Experimental results

GaAs (n-type, low field, lower conduction band, approximate) was studied experimentally, and its electron mobility equals 0.5 m²/(V s). As measured, Si (intrinsic, drift, 300 K) is found to have an electron mobility of 0.15 m²/(V s). As measured, GaP (lightly doped, 298 K) is found to have an electron mobility of 0.02 m²/(V s). As measured, (Cd0.7Zn0.28Mn0.02)3As2 (1e+18 carriers per cm³, probably low temperature, Hall) is found to have an electron mobility of 3.5 m²/(V s). As measured, InAs (typical Hall-generator material, resistivity 5e-5 ohm m, Hall) is found to have an electron mobility of 2 m²/(V s). As measured, HgTe0.8Se0.2 (F-43m, polycrystal, 7e+17 carriers per cm³, zincblende, Hall, 293 K) is found to have an electron mobility of 1.15 m²/(V s). As measured, SiC (4H, in the basal plane) is found to have an electron mobility of 0.1 m²/(V s). HgTe (F-43m, polycrystal, 7.3e+17 carriers per cm³, zincblende, Hall, 373 K) was studied experimentally, and its electron mobility equals 0.99 m²/(V s).